Measured properties

Ge (enthalpy of atomization at 298.15 K, 298 K) | experimental | cohesive energy 90 kcal/mol
Mg (sublimation to monatomic vapour, 298 K) | experimental | cohesive energy 36 kcal/mol
Rb (heat of atomization at 0 K, 0 K) | experimental | cohesive energy 20 kcal/mol
Rb (enthalpy of atomisation at 298 K, 298 K) | experimental | cohesive energy 20 kcal/mol